## Na2O2 (298 K)
Experimental results
heat capacity: 21.34 cal/(mol K)

## SrO (298 K)
Experimental results
heat capacity: 10.8 cal/(mol K)

## BP (F-43m, zincblende)
Experimental results
heat capacity: 7.5 cal/(mol K)

## Pb (mean over 0-100 C, 273 to 373 K)
Experimental results
heat capacity: 6.4 cal/(mol K)

## LiI(H2O)3 (277 to 347 K)
Experimental results
heat capacity: 43.2 cal/(mol K)

## AlOCl (298 K)
Experimental results
heat capacity: 13.6 cal/(mol K)

## As (grey metal, 298 K)
Experimental results
heat capacity: 5.97 cal/(mol K)

## MgSO4(H2O)7 (mean over temperature range, 291 to 319 K)
Experimental results
heat capacity: 89.1 cal/(mol K)